Measured properties

In the laboratory, PbTe (at L, approximate) shows a temperature slope of the gap of 0.4 meV/K.
In the laboratory, AlSb (linear fit, optical absorption) shows a temperature slope of the gap of -0.35 meV/K.
In the laboratory, GaSb (300 K) shows a temperature slope of the gap of -0.43 meV/K.
In the laboratory, SnS2 (photoconductivity spectral response) shows a temperature slope of the gap of -1.02 meV/K.
In the laboratory, CuInSe2 (I-42d, chalcopyrite) shows a temperature slope of the gap of -0.2 meV/K.
According to lab measurements, SnS2 (indirect gap) has a temperature slope of the gap of -0.7 meV/K.
According to lab measurements, GaP (optical gap) has a temperature slope of the gap of -0.55 meV/K.
According to lab measurements, CdS has a temperature slope of the gap of -0.5 meV/K.
In the laboratory, InSb (direct gap, linear near room temperature) shows a temperature slope of the gap of -0.28 meV/K.
In the laboratory, Ga0.6In0.4As (polycrystal, direct gap, n-type, optical absorption) shows a temperature slope of the gap of -0.57 meV/K.
In the laboratory, BiSI shows a temperature slope of the gap of -0.7 meV/K.
In the laboratory, As2S3 (P21/c) shows a temperature slope of the gap of -0.56 meV/K.